| formula | static permittivity, measured |
|---|---|
| LiNbO3 (film, polycrystalline, random orientation, ion-beam sputtered on n-Si) | 29 |
| BaTiO3 (ceramic, perovskite, maximum versus grain size, about 0.8 to 1.1 um grains) | 5000 |
| CaZrO3 (ceramic) | 28 |
| LiGaO2 (constant strain, along c) | 8.3 |
| Na0.8Cd0.1NbO3 (ceramic, poled ceramic, along poling axis (eps33)) | 2000 |
| SiO2 (amorphous, quartz glass, transparent quartz glass) | 3.8 |
| CdS (P63mc, wurtzite, one of two values listed) | 9.12 |
| C (Fd-3m, diamond, at 1.6 MHz, 297 K) | 5.65 |
| SiO2 (amorphous, film) | 3.7 |
| Pb(Zn0.3333Nb0.6667)0.955Ti0.045O3 (perpendicular to [001] poling axis, constant stress, multidomain, in the basal plane, 298 K) | 3100 |
| CdTe | 9.65 |
| TeO2 | 23.44 |